Measured properties

According to lab measurements, Sr0.9La0.1F2.1 (Fm-3m, fluorite, directly measured, not X-ray density) has a density of 4.48 g/cm³.
In the laboratory, BaAl2Si2O8 (celsian) shows a density of 3.3 g/cm³.
In the laboratory, K2LiBO3 (C2, directly measured density) shows a density of 2.42 g/cm³.
According to lab measurements, CsCaCl3 has a density of 2.9 g/cm³.
In the laboratory, Dy2Si2O7 (powder, type B (triclinic), 293 K) shows a density of 6.06 g/cm³.
In the laboratory, BiNi2BP2O10 (calculated from X-ray cell) shows a density of 5.37 g/cm³.
In the laboratory, Cu1.99Cd0.37Zn0.33Fe0.29Mn0.01SnS4 (I-42m, cernyite, calculated from X-ray cell, natural mineral) shows a density of 4.618 g/cm³.
In the laboratory, Zn (polycrystal, wire) shows a density of 7.105 g/cm³.
According to lab measurements, TiO2 (Pbca, brookite, from unit cell) has a density of 4.123 g/cm³.
In the laboratory, HfF4 (C2/c, monoclinic) shows a density of 7.13 g/cm³.
In the laboratory, K2S2O8 (P1) shows a density of 2.477 g/cm³.
According to lab measurements, YbC2 (I4/mmm, CaC2 type) has a density of 8.097 g/cm³.
According to lab measurements, Zn (hcp, 293 K) has a density of 7.136 g/cm³.
In the laboratory, Cd (given as specific gravity) shows a density of 8.642 g/cm³.
According to lab measurements, SiO2 (amorphous, electromelted quartz (type I)) has a density of 2.21 g/cm³.
In the laboratory, MgH2 shows a density of 1.38 g/cm³.
According to lab measurements, Er (at STP) has a density of 9.058 g/cm³.
According to lab measurements, Al2SiO5 (Pnma, sillimanite) has a density of 3.2386 g/cm³.
In the laboratory, Al (Fm-3m, fcc, given as specific gravity) shows a density of 2.7 g/cm³.
According to lab measurements, Ga (R-3m, δ, trigonal, metastable form, at its melting point, 253.75 K) has a density of 6.21 g/cm³.
According to lab measurements, Bi2Sr2CuO6 (Cmmm, oxygen content 6±δ) has a density of 7.13 g/cm³.
In the laboratory, MgCO3 (298 K) shows a density of 3.037 g/cm³.
In the laboratory, As2S3 (printed as specific gravity) shows a density of 3.43 g/cm³.
According to lab measurements, SiO2 (amorphous, Spectrosil fused silica) has a density of 2.2 g/cm³.